Measured properties

## CdTe0.8S0.2 (congruent melting minimum of CdS-CdTe system)
Experimental results
melting point: 1071 °C

## Mo3Si
Experimental results
melting point: 2030 °C